As measured, Nb5Si3 (β, tetragonal) is found to have a unit cell of a = 10.01 Å, c = 5.07 Å.
As measured, UB12 (Fm-3m, UB12 type) is found to have a unit cell of a = 7.47 Å.
As measured, CsTiOAsO4 is found to have a unit cell of c = 10.7 Å.
WO3 (triclinic) was studied experimentally, and its unit cell equals c = 7.28 Å.
Hf (P63/mmc, hcp) was studied experimentally, and its unit cell equals a = 3.19 Å, c = 5.05 Å.
As measured, Cu2FeSiS4 (orthorhombic) is found to have a unit cell of b = 6.43 Å.
Cu3SbS3 (high skinnerite (α)) was studied experimentally, and its unit cell equals a = 7.81 Å, b = 10.3 Å, c = 6.59 Å.
Au3Al (beta' (beta-Mn type)) was studied experimentally, and its unit cell equals a = 6.91 Å.